Values from experiment

compound & method & unit cell \\
\hline
KCo(H2O)2BP2O8(H2O)0.48 (hexagonal) & experiment & a = 9.52 Å, c = 15.63 Å \\
SrGa2As2 (monoclinic, 200 K) & experiment & a = 9.59 Å, b = 4.05 Å, c = 12.53 Å \\